Values from experiment

[measured] Ti (2p3/2, relative to Fermi level, for Ti): core-level binding energy = 453.8 eV